[experimental] Gd36Fe64 (amorphous, for Gd-Fe): bond length = 3.04 Å